Values from experiment

compound	unit cell (experimental)
CaMnBe2Si5O13(OH)2(H2O)2 (chiavennite)	a = 8.729 Å, b = 31.326 Å, c = 4.903 Å
La0.95Dy0.05MnO3 (polycrystal, orthorhombic Pbnm)	a = 5.54 Å, b = 5.497 Å, c = 7.777 Å
Na7Pa6F31 (R-3, Na7Zr6F31 type, rhombohedral, hexagonal axes, along c)	c = 9.85 Å
V42Fe8.3Ti25Cr24.7 (Im-3m, bcc)	a = 3.028 Å
PbZr0.4Ti0.6O3 (P4mm, powder, tetragonal, 10 K)	a = 3.992 Å, c = 4.176 Å
Ne (solid, isotope Ne-20, extrapolated from 2.5 K to 0 K, 0 K)	a = 4.464 Å
Ti (Im-3m, β, bcc, high-temperature phase, stable above 880 C)	a = 3.307 Å
Ta44Ni6Al36C14 (Fd-3m, eta (filled Ti2Ni type))	a = 11.54 Å
LiInTe2 (I-42d, chalcopyrite)	a = 6.418 Å, c = 12.498 Å
FeTiH	a = 4.381 Å
PrOF (PbCl2 type, metastable, made at high pressure)	a = 3.84 Å, b = 6.32 Å, c = 7.03 Å
Nd1.1Fe4B4 (orthorhombic)	a = 7.117 Å, b = 7.117 Å, c = 35.01 Å
(NH4)Al3(SO4)2(OH)6 (ammonioalunite)	a = 7.013 Å, c = 17.855 Å
NaAlSi3O8 (albite (low))	a = 8.144 Å, b = 12.787 Å, c = 7.16 Å
Ca2SrSc6O12 (P63/m)	a = 9.659 Å, c = 3.136 Å
(NO)Dy2(NO3)7(H2O)4	a = 8.089 Å, b = 11.448 Å, c = 21.155 Å
RbUO2(OH)2F(H2O)1.5 (cubic)	a = 7.036 Å
CeVO4 (I41/amd, zircon)	a = 7.383 Å, c = 6.485 Å
HoCo12B6 (R-3m, SrNi12B6 type, 78 K)	a = 9.404 Å, c = 7.414 Å
La13Al12Si18O15N39 (cubic)	a = 13.495 Å
Eu2GeS4 (monoclinic)	b = 8.22 Å
EuEr2S4 (CaFe2O4 type)	c = 3.939 Å
NaHSO4 (β, metastable, 273 K)	a = 8.759 Å, b = 7.5 Å, c = 5.147 Å
BaHCr2PO10(H2O)3 (triclinic)	a = 10.189 Å, b = 8.207 Å, c = 7.749 Å
Mn2Mo3O8 (P63mc, Zn2Mo3O8 type, hexagonal)	c = 10.264 Å
GdCrB4 (298 K)	c = 3.485 Å
Fe8O8(OH)6SO4 (P4/m, schwertmannite)	a = 10.66 Å, c = 6.04 Å
S (β)	a = 10.9 Å, b = 10.96 Å, c = 11.02 Å
Ti (α, hcp, 298 K)	a = 2.951 Å, c = 4.679 Å
In1.9As0.1Se3 (hexagonal)	a = 3.97 Å, c = 18.9 Å
Na4Fe(CN)6(H2O)10	a = 9.766 Å, b = 11.44 Å, c = 9.029 Å
Cd2P3I (powder)	a = 8.243 Å, b = 9.334 Å, c = 7.516 Å